Experimental results

formula & method & density [g/cm³] \\
\hline
Sn (white tin, tetragonal) & experiment & 7.3 \\
ThO2 (thorianite, mineral specific gravity) & experiment & 9.7 \\
La (α, 293 K) & experiment & 6.1 \\
Cu7S4 (Pnma, anilite) & experiment & 5.7 \\